| compound | microindentation hardness [kgf/mm²], measured |
|---|---|
| MoSi2 (I4/mmm, tetragonal, 50 g load) | 1200 |
| FeSi2 (ferdisilicite, tetragonal, average, natural mineral grains) | 759 |
| Cr (polycrystal, bcc, within grains, as-received aluminothermic metal, 98.9% pure) | 145 |
| CaF2 (fluorite) | 166 |
| HoB12 (UB12 type, 100 g load) | 2700 |
| TaSi2 (ceramic, 100 g load, hot-pressed) | 1560 |
| WSi2 (120 g load) | 1430 |
| ZrO2 (film, deposited at 1400 °C) | 1000 |
| Mo (along [110]) | 157 |
| YB6 (ceramic, dense samples, load 50 g) | 3264 |
| Cu (film, deposited at 120 °C, 298 K) | 240 |
| Mo2C (hexagonal) | 1950 |